Reported measurements

formula, source, refractive index
"InSb (at 10600 nm, coarsely rounded value)", measured, 4
"KCl (at 199 nm, 293 K)", measured, 1.7172
"ThO2 (film, at 2000 nm, coating material, approximate wavelength (near infrared))", measured, 1.75
"Li(N2H5)SO4 (at 590 nm, along a, 298 K)", measured, 1.5343
"LiTaO3 (at 1600 nm, along c, 298 K)", measured, 2.1213
"LiYF4 (I41/a, at 633 nm, along c)", measured, 1.476
"Mg3B7O13Cl (Pca21, at 589 nm, boracite, orthorhombic, greatest principal value)", measured, 1.673
"K0.77Na0.23AlSi3O8 (C2/m, at 589 nm, sanidine, zoned natural crystal, greatest principal value)", measured, 1.527
"CdS (film, at 400 nm)", measured, 2.01
"MgF2 (film, approximate, visible spectrum)", measured, 1.38
"Na2Al2Si3O10(H2O)2 (at 535 nm, natrolite, middle principal value)", measured, 1.4817
"Al(UO2)2(VO4)2(OH)(H2O)11 (at 589 nm, vanuralite, greatest principal value)", measured, 1.9
Ge (high-frequency optical limit), measured, 3.97
"SiO2 (amorphous, at 1083 nm, fused silica, 300 K)", measured, 1.4494
"Si3N4 (amorphous, film, LPCVD at 700-800 C, contains 4-8% H)", measured, 2.01
"HgS (at 633 nm, trigonal (32), along c)", measured, 3.232
"ZnS (at 589.3 nm, tetrahedral cubic, 298 K)", measured, 2.3683
"Fe2(SO4)3 (at 589 nm, single value for anisotropic crystal)", measured, 1.81
"ZrSiO4 (at 589 nm, zircon, average over directions)", measured, 1.96
"CaPd(CN)4(H2O)5 (at 591 nm, orthorhombic, least principal value)", measured, 1.539
"SiO2 (polycrystal, at 589 nm, quartz, chrysoprase, cryptocrystalline, nickel-coloured)", measured, 1.55
"BaTiO3 (perovskite, visible light)", measured, 2.4
"MnO(OH) (at 589 nm, least principal value)", measured, 2.25
"CaSiO3 (at 589 nm, least principal value)", measured, 1.61
"Pr2(SO4)3(H2O)8 (at 589 nm, monoclinic, anisotropic crystal)", measured, 1.55
"Cr (at 216 nm, 298 K)", measured, 0.97
"Al0.1Ga0.9N (P63mc, film, at 370 nm, wurtzite, in the basal plane)", measured, 2.54
"Ca3Be2Si3O10(OH)2 (at 589 nm, aminoffite, in the basal plane)", measured, 1.647
"CaF2 (mid-IR window material, rounded value)", measured, 1.4
"AlVO4(H2O)3 (at 589 nm, steigerite, mean index)", measured, 1.71
"Ag (film, at 301 nm)", measured, 1.34
"NaAl(SO4)2(H2O)11 (at 589 nm, mendozite, greatest principal value)", measured, 1.463